Measured properties

Mg2SiO4 (α) by measurement -> elastic constant C44 66 GPa
RbBr (Fm-3m, rock-salt, 300 K) by measurement -> elastic constant C44 3.9 GPa
Cu0.9842Ga0.0158 by measurement -> elastic constant C44 74.3 GPa
InSb by measurement -> elastic constant C44 30.27 GPa
Fe3O4 (Fd-3m, spinel, 298 K) by measurement -> elastic constant C44 97 GPa
KCl by measurement -> elastic constant C44 6 GPa
Ba2NaNb5O15 (orthorhombic, constant electric field) by measurement -> elastic constant C44 65 GPa
LiF by measurement -> elastic constant C44 64.9 GPa